{"formula": "PbCuSO4(OH)2 (linarite)", "source": "lab-measured", "density [g/cm³]": 5.35}
{"formula": "Sc2S3 (Sc2S3 type, orthorhombic, 298 K)", "source": "lab-measured", "density [g/cm³]": 2.89}
{"formula": "Ge (Fd-3m, diamond, printed as specific gravity, 298 K)", "source": "lab-measured", "density [g/cm³]": 5.327}
{"formula": "K (given as specific gravity)", "source": "lab-measured", "density [g/cm³]": 0.862}
{"formula": "FeS2 (pyrite, printed as specific gravity of mineral)", "source": "lab-measured", "density [g/cm³]": 5}
{"formula": "KCr(SO4)2(H2O)12 (cubic)", "source": "lab-measured", "density [g/cm³]": 1.813}
{"formula": "CuI (marshite, 298 K)", "source": "lab-measured", "density [g/cm³]": 5.62}
{"formula": "Cu2SiS3 (hexagonal, high-temperature modification, from X-ray cell)", "source": "lab-measured", "density [g/cm³]": 3.89}
{"formula": "Cd(ClO3)2(H2O)2 (291 K)", "source": "lab-measured", "density [g/cm³]": 2.28}
{"formula": "Tl (α hexagonal)", "source": "lab-measured", "density [g/cm³]": 11.85}
{"formula": "Cr4C", "source": "lab-measured", "density [g/cm³]": 6.99}
{"formula": "Mg3P2", "source": "lab-measured", "density [g/cm³]": 2.055}